## BaTiO3 (293 K)
Experimental results
breakdown field: 0.08 MV/cm